- SiO2 (P3221, α-quartz): Poisson's ratio (measured) 0.08
- Zn (polycrystal, rolled, 298 K): Poisson's ratio (measured) 0.27
- SiO2 (alpha cristobalite): Poisson's ratio (measured) -0.169
- Ni (polycrystal, annealed, commercial purity (at least 99.0% Ni)): Poisson's ratio (measured) 0.31
- SiO2 (amorphous, 300 K): Poisson's ratio (measured) 0.18
- B4C (ceramic, hot-pressed, 99.6% dense): Poisson's ratio (measured) 0.17
- As2S3 (amorphous, glass): Poisson's ratio (measured) 0.305
- Al2O3 (ruby, Cr-doped laser rod material): Poisson's ratio (measured) 0.25
- Be (298 K): Poisson's ratio (measured) 0.024
- KNO3: Poisson's ratio (measured) 0.32
- Al2O3 (R-3c, ceramic, α, 99.9% pure, grain size 1-6 um): Poisson's ratio (measured) 0.22
- W (polycrystal, commercial purity, 298 K): Poisson's ratio (measured) 0.28